Reported measurements

## MgAl2O4 (Fd-3m, spinel, natural mineral, specific gravity)
Measured results
density: 3.6 g/cm³